Reported measurements

Measurements on Mn3Sn (approximate) yield a Néel temperature of 430 K. Measurements on Dy2O2SO4 (powder) yield a Néel temperature of 8.13 K. By experiment, one obtains for EuTiO3 (cubic perovskite) a Néel temperature of 5.3 K. By experiment, one obtains for Mn0.3Cr0.7Sb a Néel temperature of 500 K. Measurements on HoGa2 yield a Néel temperature of 8 K. By experiment, one obtains for EuCr3(BO3)4 (approximate) a Néel temperature of 9 K. By experiment, one obtains for BaMnF4 (orthorhombic) a Néel temperature of 26 K. Measurements on Cr2O3 (powder) yield a Néel temperature of 311 K. By experiment, one obtains for Gd3Ni a Néel temperature of 100 K. By experiment, one obtains for Mn0.9Ge0.1 a Néel temperature of 460 K. By experiment, one obtains for Sc2MnRh5B2 (P4/mbm, ordered Ti3Co5B2 type) a Néel temperature of 130 K. By experiment, one obtains for Tm3Al2 a Néel temperature of 3 K.